Reported measurements

compound & method & refractive index \\
\hline
Zr(NO3)4(H2O)5 (at 589 nm) & experiment & 1.6 \\
Fe2O3 (R-3c, at 589 nm, hematite, along c) & experiment & 2.905 \\
AlN (at 589 nm, hexagonal, in the basal plane) & experiment & 2.11 \\
Y2GeO5 & experiment & 1.848 \\
Fe2O3 (R-3c, at 656 nm, hematite, relative to air, in the basal plane) & experiment & 3.042 \\
Ca2(UO2)3(PO4)2(OH)4(H2O)4 (at 589 nm, phurcalite, biaxial crystal) & experiment & 1.73 \\
Mg3Si4O10(OH)2 (at 589 nm, talc, least principal value) & experiment & 1.545 \\
Al2O3 (at 589 nm, corundum, synthetic, vanadium-doped, in the basal plane) & experiment & 1.77 \\
GaAs (at 8263 nm, intrinsic, 298 K) & experiment & 3.283 \\
KB5O8(H2O)4 (at 650 nm, middle principal value) & experiment & 1.4319 \\
Ca5CO3(SiO4)2 (at 589 nm, β, middle principal value) & experiment & 1.674 \\
K3Na(UO2)(CO3)3(H2O) (at 589 nm, grimselite, along c) & experiment & 1.48 \\
Ba0.67Sr0.33Nb2O6 (at 532.1 nm, along c) & experiment & 2.303 \\
Zn3(AsO4)2(H2O)8 (C2/m, at 589 nm, koettigite, greatest principal value) & experiment & 1.671 \\
TiO2 (P42/mnm, at 579.1 nm, rutile, along c) & experiment & 2.919 \\
HCa2Fe2Si5O15 (at 589 nm, babingtonite, middle principal value) & experiment & 1.731 \\
BaSO4 (Pnma, at 589 nm, baryte, least principal value, 373 K) & experiment & 1.6348 \\
NaAlSi2O6 (C2/c, at 589 nm, jadeite, natural, about 91% jadeite, greatest principal value) & experiment & 1.669 \\